Measured properties

Sc3CoC4 (Sc(2) site, for Sc-C) by measurement -> bond length 2.4 Å
Bi (α, for Bi-Bi) by measurement -> bond length 3.1 Å
Pu (δ, for Pu-Pu) by measurement -> bond length 3.3 Å
UGa (Cmcm, UGa type, orthorhombic, for U-Ga) by measurement -> bond length 2.6 Å
CaCO3 (R-3c, calcite, for Ca-O) by measurement -> bond length 2.3 Å
Li0.02K0.49Na0.49NbO3 (Amm2, ceramic, orthorhombic perovskite, shortest of three Nb-O distances; 0.5 wt% ZnO added, for Nb-O) by measurement -> bond length 1.8 Å
(NH3OH)ClO4 (solid, orthorhombic, for N-O) by measurement -> bond length 1.4 Å
Dy65Al35 (amorphous, asymmetric line shape analysis, for Dy-Dy, 200 K) by measurement -> bond length 3.5 Å
CdO (six-coordinate structure, for Cd-O) by measurement -> bond length 2.4 Å
ZrSiSe (for Zr-Si) by measurement -> bond length 2.8 Å
La1.5Ba1.5Cu3O7.33 (P4/mmm, ceramic, tetragonal, La(2)-O(2), fully occupied O site, for La-O, 298 K) by measurement -> bond length 2.5 Å
Rb2Te (antifluorite, for Rb-Te) by measurement -> bond length 3.7 Å